Laboratory data

formula & method & refractive index \\
\hline
InAs (film, visible) & experiment & 4.5 \\